Researchers measured Li2SiO3 and found that its density is 2.5 g/cm³. Researchers measured Al (solid at melting point, 933.47 K) and found that its density is 2.5 g/cm³.